## Ca2SiO4 (orthorhombic (belite), less dense of two orthorhombic forms)
Measured results
density: 2.97 g/cm³

## Pb19Sb13S35Cl7 (ardaite, calculated from X-ray cell)
Measured results
density: 6.11 g/cm³

## Ca (alpha, fcc)
Measured results
density: 1.57 g/cm³

## Na2Al2Si3O10(H2O)2 (Fdd2, natrolite, specific gravity)
Measured results
density: 2.24 g/cm³

## Ni2SiO4 (Pnma, olivine)
Measured results
density: 4.914 g/cm³

## PuP (Fm-3m, NaCl type)
Measured results
density: 9.88 g/cm³

## KMg2Al2Ti(PO4)4(OH)3(H2O)15 (mantienneite, orthorhombic)
Measured results
density: 2.31 g/cm³

## Ti2SC (211 MAX phase, theoretical density from lattice parameters)
Measured results
density: 4.62 g/cm³